Measured properties

In the laboratory, K2FeCl5(H2O) (for Fe) shows an ordered moment of 3.9 μB.